Values from experiment

- GaN (P63mc, wurtzite, near band gap energy, 298 K): refractive index (experimental) 2.5